Reported measurements

## Ba0.14K0.4Bi0.44TiO3 (ceramic, 298 K)
Experimental results
static permittivity: 630

## MgO (ceramic, technical insulator ceramic, not fully dense, 300 K)
Experimental results
static permittivity: 8.9

## MgF2 (at radar frequencies)
Experimental results
static permittivity: 5.5

## Na0.5K0.5NbO3 (ceramic, perovskite, orthorhombic, free (constant stress), poled, hot pressed, along poling direction)
Experimental results
static permittivity: 420

## Pb(Yb0.275Nb0.275Ti0.45)O3 (perovskite, Zn-doped, along [001], 298 K)
Experimental results
static permittivity: 2600

## SiO2 (along a, 298 K)
Experimental results
static permittivity: 4.5

## NdZn0.5Ti0.5O3 (ceramic, microwave frequency)
Experimental results
static permittivity: 31.6

## NaF (Fm-3m, NaCl structure, 350 K)
Experimental results
static permittivity: 5.22

## CsH3(SeO3)2 (component 33, at 100 kHz, 273 K)
Experimental results
static permittivity: 12

## BeO (ceramic, at 1 MHz, ceramic of density 2.85 g/cm3, 298 K)
Experimental results
static permittivity: 6.7

## Si
Experimental results
static permittivity: 12.5

## CdS (point group 6mm, along c)
Experimental results
static permittivity: 9.5

## La(Mg0.5Ti0.5)O3 (ceramic, microwave frequency, sol-gel prepared)
Experimental results
static permittivity: 27

## BeO (ceramic, substrate ceramic)
Experimental results
static permittivity: 6.4

## CaCO3
Experimental results
static permittivity: 9.2

## BaMgF4 (at 100 MHz, along a, 298 K)
Experimental results
static permittivity: 8

## SiO2 (quartz, approximate value)
Experimental results
static permittivity: 4.5

## Ba3Zn0.1Co0.9NbTaO9 (ceramic, perovskite, microwave frequency, over 95.5% dense)
Experimental results
static permittivity: 33.31

## LiTaO3
Experimental results
static permittivity: 60

## GaAs (zincblende)
Experimental results
static permittivity: 12.9

## NaNO2 (at 500 kHz, along c, 298 K)
Experimental results
static permittivity: 5

## K3Co(CN)6 (monoclinic, doped with 0.5% Cr)
Experimental results
static permittivity: 5

## (NH4)2SO4 (along c, 298 K)
Experimental results
static permittivity: 9

## AlN (ceramic, at 1 kHz, 298 K)
Experimental results
static permittivity: 8.7